Measured properties

composition & method & electron mean free path [nm] \\
\hline
Al (film, 273 K) & experiment & 16.9 \\
Na (film, 90 K) & experiment & 82 \\
Cu (film, bulk value from Fuchs size-effect analysis) & experiment & 45 \\